CF0.5 is a semiconductor. Its forbidden gap is 2.2 eV. InF3 has a 8.2 eV forbidden gap. Take the forbidden gap of RbF to be about 10.3 eV. LiBaF3 is an insulator. Its forbidden gap is 9.8 eV.